H3Rh(CN)6 (trigonal) | lab-measured | unit cell a = 6.56 Å, c = 5.89 Å
LaRhMg (LaNiAl type) | lab-measured | unit cell a = 7.601 Å, b = 4.199 Å, c = 17.026 Å
AgCl (Fm-3m, sodium chloride structure) | lab-measured | unit cell a = 5.547 Å
NH4Ga(BP2O8(OH)) (monoclinic) | lab-measured | unit cell a = 9.281 Å, b = 8.292 Å, c = 9.564 Å